Laboratory data

Cd2SiO4 | measured | unit cell a = 9.796 Å, b = 11.797 Å, c = 6.007 Å
NiB3P2 (tetragonal) | measured | unit cell a = 6.7 Å, c = 38.4 Å
YbRh2 (Fd-3m, MgCu2 type (C15)) | measured | unit cell a = 7.432 Å
Ag2Ga2SiSe6 (I-42d) | measured | unit cell a = 5.902 Å, c = 10.411 Å
Cr23C6 (Fm-3m, D8_4) | measured | unit cell a = 10.63 Å
Al2SiO5 (kyanite (disthene)) | measured | unit cell a = 7.1 Å, c = 5.6 Å
ZrGe2 (orthorhombic, ZrSi2 type) | measured | unit cell a = 3.8 Å, b = 15.01 Å, c = 3.76 Å
BiFeO3 (film, triclinic, pseudocubic cell, strained epitaxial film on (130) SrTiO3) | measured | unit cell a = 3.926 Å, b = 4.041 Å, c = 3.909 Å
IrSbS (pyrite type, ordered, 298 K) | measured | unit cell a = 6.036 Å
Na3Pb2(SO4)3Cl (hexagonal, 298 K) | measured | unit cell a = 9.8 Å, c = 7.1 Å
KAlSiO4 (P63mc, disordered kalsilite-type, P6_3mc) | measured | unit cell a = 5.153 Å, c = 8.682 Å
CuInSnSe4 (tetragonal) | measured | unit cell a = 5.7 Å
Al2Si2O5(OH)4 (powder, kaolinite, natural mineral in host rock) | measured | unit cell a = 5.14 Å, b = 8.96 Å, c = 7.39 Å
NaBr | measured | unit cell a = 5.94 Å
UO3 (α) | measured | unit cell a = 3.97 Å, c = 4.17 Å
AlAsO4 (orthorhombic, crystallised by heating amorphous precipitate to about 850 C, unstable) | measured | unit cell a = 10.9 Å, b = 8.96 Å, c = 8.22 Å
EuGeS3 (triclinic, alternative cell setting, b = 11.76 A) | measured | unit cell a = 8.468 Å, b = 11.76 Å, c = 8.389 Å
Pd2Si (hexagonal) | measured | unit cell a = 6.49 Å, c = 3.43 Å
Ti0.95Mo0.05 (P6/mmm, ω, after quenching and high-pressure soaking; composition approximate) | measured | unit cell a = 4.602 Å, c = 2.82 Å
YRu1.1Sn3.1 (face-centered-cubic phase III) | measured | unit cell a = 13.772 Å
PuC0.87 (in equilibrium with Pu2C3) | measured | unit cell a = 4.972 Å
PdTl2Se2 (orthorhombic) | measured | unit cell a = 11.355 Å, b = 6.056 Å, c = 3.691 Å
MgFe2O4 (Fd-3m, magnesioferrite) | measured | unit cell a = 8.381 Å
CoAsS (cobaltite, low-temperature ordered form) | measured | unit cell a = 5.582 Å, b = 5.582 Å, c = 5.582 Å